Laboratory data

- Li3CrO4OH: melting point (experimental) 458 °C
- Eu (cubic): melting point (experimental) 822 °C
- K2S6: melting point (experimental) 196 °C
- Fe0.947O: melting point (experimental) 1371 °C
- Mo3Si (cubic, incongruent (peritectic)): melting point (experimental) 2035 °C
- CdIn2Se4 (incongruent, peritectic): melting point (experimental) 915 °C
- ZrO2 (approximate): melting point (experimental) 2700 °C
- P4O10 (O'-form, orthorhombic): melting point (experimental) 580 °C